Measured properties

Experiment gives PbS (galena, 298 K) an elastic constant C11 of 124 GPa. Experiment gives KNO3 (293 K) an elastic constant C11 of 36 GPa. Experiment gives Au (Fm-3m, fcc) an elastic constant C11 of 191 GPa. Experiment gives RbBr (Fm-3m, rock salt) an elastic constant C11 of 32 GPa. Experiment gives KMnF3 (cubic) an elastic constant C11 of 115 GPa. Experiment gives Si (298 K) an elastic constant C11 of 166 GPa. Experiments find that MgO (Fm-3m, periclase, 298 K) has an elastic constant C11 of 298 GPa. Experiment gives Al (Fm-3m, fcc, 600 K) an elastic constant C11 of 95 GPa.